Laboratory data

Researchers measured GaAs and found that its breakdown field is 350 kV/cm.
Researchers measured Al2O3 (ceramic, typical substrate value) and found that its breakdown field is 100 kV/cm.
When SiC is measured, the breakdown field is 2500 kV/cm.
When Pb0.85La0.1(Zr0.65Ti0.35)O3 (ceramic, hot-pressed bulk ceramic) is measured, the breakdown field is 200 kV/cm.